formula & method & magnetic order \\
\hline
Sm3Ga5O12 (Ia-3d, garnet) & experiment & antiferromagnetic \\
CoPt (superlattice (ordered)) & experiment & ferromagnetic \\
Fe2O3 (R-3c, α, hematite, corundum structure, with weak parasitic ferromagnetism) & experiment & antiferromagnetic \\
EuMo6S8 (Chevrel phase, complex) & experiment & antiferromagnetic \\
Gd3Fe5O12 & experiment & ferrimagnetic \\
Co3AlC (E2_1, weak ferromagnetism, nominal formula, actual carbon content below stoichiometric) & experiment & ferromagnetic \\
SrMnO3 & experiment & antiferromagnetic \\
Mn2.8Fe0.2Si (Heusler type, commensurate) & experiment & antiferromagnetic \\